| formula | unit cell, measured |
|---|---|
| ZnCr2O4 (Fd-3m, spinel) | a = 8.328 Å |
| Pb2Cl2CO3 (P4/mbm, phosgenite) | a = 8.16 Å, c = 8.883 Å |
| Ni2MnAl (B2/L21, 298 K) | a = 5.821 Å |
| Tl0.5Pb0.5Sr2Y0.5Ca0.5Cu2O7 | a = 3.824 Å, c = 12.06 Å |